Si3H8 | experimental | melting point -117 °C
B13H19 | experimental | melting point 44 °C